| compound | density [g/cm³], experimental |
|---|---|
| CaCO3 (R-3c, calcite, specific gravity) | 2.7 |
| K2SO4 (arcanite) | 2.7 |
| Ra | 5.5 |
| Ag3SbS3 (pyrargyrite) | 5.8 |
| Li2MnO3 | 3.9 |
| PbS (polycrystal, galena, natural, dense granular fragments) | 7.6 |
| BaTi4O9 (298 K) | 4.5 |
| Ne (solid, 4 K) | 1.5 |
| ZnS (F-43m, sphalerite, specific gravity, natural mineral) | 4 |
| SrSO4 (celestine, specific gravity of mineral) | 3.9 |
| V2TiO5 (berdesinskiite, from X-ray cell) | 4.5 |
| As (gray, 298 K) | 5.8 |
| K2CO3 (monoclinic, specific gravity) | 2.4 |
| ZnAl2O4 (Fd-3m, spinel) | 4.6 |
| PbCl2 (298 K) | 6 |
| LiIO3 (point group 6) | 4.5 |
| MgY2S4 (Pnma, α, Yb3S4 type, low-temperature modification) | 3.6 |
| NaCl (Ag-activated) | 2.2 |
| NiFe2O4 (inverse spinel) | 5.4 |
| Cu (annealed) | 8.9 |
| MgTiO3 (rhombohedral) | 4 |
| SnF4 | 4.8 |
| Mn7SiO12 (braunite) | 4.8 |
| Nb2InC (211 MAX phase, theoretical density from lattice parameters) | 8.3 |